Experimental results

KBrO3 (298 K) | experimental | formation enthalpy -360.2 kJ/mol
(BiO)2SeO3 (298.15 K) | experimental | formation enthalpy -959.49 kJ/mol